Q: What magnetic order has been measured for Ce2RhSi3 (AlB2-derived hexagonal)?
A: antiferromagnetic.